Measured properties

When SiO2 (film, thermally grown at 900-1200 C) is measured, the optical gap is 9.0 eV.
When Mg2NiH4 (film, film composition close to Mg2NiH4, optical transmission edge) is measured, the optical gap is 1.6 eV.
Researchers measured In2O3 (film, direct allowed, highest negative substrate bias, plasma-bombarded, sputtered on glass, Tauc plot) and found that its optical gap is 3.45 eV.
When SnSe (film, direct, thermally evaporated, substrate at 350 K, optical absorption) is measured, the optical gap is 1.5 eV.
Researchers measured TiO2 (P42/mnm, film, rutile) and found that its optical gap is 2.9 eV.
Researchers measured Ge2Sb2Te5 (polycrystal, optical absorption) and found that its optical gap is 0.5 eV.
Researchers measured AgInO2 (film, 3.3e+20 carriers per cm³, delafossite, direct allowed, approximate, Sn-doped, degenerate n-type, optical transmission, 298 K) and found that its optical gap is 4.1 eV.
Researchers measured CdTe (film, cubic, as-deposited, 20 ppm I in bath, optical absorption, 298 K) and found that its optical gap is 1.5 eV.
Researchers measured Sb0.14GaN (film, wurtzite, p-type, sputtered at 400 C, nominal target composition) and found that its optical gap is 2.78 eV.
Researchers measured SnO2 (film, 6e+20 carriers per cm³, Sb-doped, spray pyrolysis film) and found that its optical gap is 3.8 eV.
When Ga2O3 (β, light polarised E||c, quasi-direct, optical absorption edge, along c) is measured, the optical gap is 4.56 eV.
Researchers measured LiNbO3 (compared with direct gap of films) and found that its optical gap is 4.12 eV.